formula	size of the valence band offset (experimental) [eV]
AlAs (with Ge)	0.78
Si3N4 (amorphous, film, both layers hydrogenated amorphous, approximate, with Si)	1.7
InN (P63mc, (0001) face, wurtzite, with AlN)	1.8
ZnSe (Ge deposited on cleaved ZnSe, with Ge, Ge's edge is higher)	1.44